{"formula": "GaSb (lattice part, 300 K)", "source": "lab-measured", "thermal conductivity [W/(cm K)]": 0.39}
{"formula": "Al2O3 (R-3c, sapphire, 90 K)", "source": "lab-measured", "thermal conductivity [W/(cm K)]": 6.4}
{"formula": "S (amorphous, recommended value, high purity, 300 K)", "source": "lab-measured", "thermal conductivity [W/(cm K)]": 0.00206}
{"formula": "Bi2(SnO3)3 (specimen density 7.60 g/cm3, 375.5 K)", "source": "lab-measured", "thermal conductivity [W/(cm K)]": 0.028}
{"formula": "MnSi (polycrystal, 1073 K)", "source": "lab-measured", "thermal conductivity [W/(cm K)]": 0.123}
{"formula": "Si0.63Ge0.37 (polycrystal, 1.8e+20 carriers per cm³, n-type, P-doped, pressure-sintered and recrystallized, 99.5% dense)", "source": "lab-measured", "thermal conductivity [W/(cm K)]": 0.05}
{"formula": "TaGeSi (298 K)", "source": "lab-measured", "thermal conductivity [W/(cm K)]": 0.21}
{"formula": "SnTe (rock salt, 300 K)", "source": "lab-measured", "thermal conductivity [W/(cm K)]": 0.12}
{"formula": "TiO2 (polycrystal, 99.5% pure, 98% dense, 1400 K)", "source": "lab-measured", "thermal conductivity [W/(cm K)]": 0.0321}
{"formula": "SiO2 (amorphous, 317.1 K)", "source": "lab-measured", "thermal conductivity [W/(cm K)]": 0.0151}
{"formula": "ZnO (ceramic, sintered, density 5.28 g/cm3, 380.2 K)", "source": "lab-measured", "thermal conductivity [W/(cm K)]": 0.236}
{"formula": "Au (at least 99.9% pure, 10 K)", "source": "lab-measured", "thermal conductivity [W/(cm K)]": 28.2}
{"formula": "CdSe (hexagonal)", "source": "lab-measured", "thermal conductivity [W/(cm K)]": 0.09}
{"formula": "C (Fd-3m, diamond, type IIa, 200 K)", "source": "lab-measured", "thermal conductivity [W/(cm K)]": 40.4}
{"formula": "Dy (helical side of the transition, along c, 88 K)", "source": "lab-measured", "thermal conductivity [W/(cm K)]": 0.1}
{"formula": "Y3Al5O12 (ceramic, 293 K)", "source": "lab-measured", "thermal conductivity [W/(cm K)]": 0.105}